Values from experiment

formula & method & density [g/cm³] \\
\hline
SiO2 (P43212, low cristobalite) & experiment & 2.3 \\
AgCN (given as specific gravity) & experiment & 4 \\
Te(OH)6 (cubic) & experiment & 3.2 \\
Cr2O3 (R-3c, α-Al2O3 type (trigonal), X-ray density) & experiment & 5.2 \\
CrSe (hexagonal, 298 K) & experiment & 6.1 \\
Bi7Te3 (R-3m, hedleyite, calculated from X-ray cell) & experiment & 8.9 \\
NaMg(SO4)F(H2O)2 (P21/m, uklonskovite, calculated from X-ray cell) & experiment & 2.4 \\
ZnS (β) & experiment & 4.1 \\
Ag (technically pure, 298 K) & experiment & 11 \\
KMn10Si12O30(OH)12 (parsettensite) & experiment & 2.6 \\
Gd2O2S (ceramic, Ce,Pr,F-doped) & experiment & 7.3 \\
Pd (Fm-3m, fcc, 293 K) & experiment & 12 \\
NbPS (Immm, powder) & experiment & 5.3 \\
Ni (from specific gravity) & experiment & 8.8 \\
TiO2 (298 K) & experiment & 4.2 \\
MgAl2(PO4)2(OH)2(H2O)8 (P-1, gordonite) & experiment & 2.2 \\
Ag2HgS2 (P21/c, imiterite, calculated from cell) & experiment & 7.8 \\
Ta2B (I4/mcm, C16) & experiment & 15 \\
CsZnTbSe3 (orthorhombic, X-ray density from lattice parameters, 153 K) & experiment & 5.5 \\
As2O3 (Fd-3m, arsenolite) & experiment & 3.9 \\
CrO3 (Ama2) & experiment & 2.8 \\
TlSn2I5 & experiment & 6 \\
PbBiSe2 (tetragonal) & experiment & 8.5 \\
GdS (Fm-3m, NaCl type) & experiment & 7.3 \\
Cd5(PO4)3OH (P63/m, apatite, X-ray density) & experiment & 5.7 \\
MgCl2(H2O)6 & experiment & 1.6 \\
NaCaB5O9 (P21/c, calculated from X-ray cell) & experiment & 2.6 \\
Ti (polycrystal, commercial purity, grade 1) & experiment & 4.5 \\
Ca2Al2SiO6(OH)2 (kamaishilite) & experiment & 2.8 \\
CaSO4 (anhydrite, printed as specific gravity) & experiment & 3 \\
NaNH4HPO4(H2O)4 & experiment & 1.5 \\
RuSi (cubic) & experiment & 8.2 \\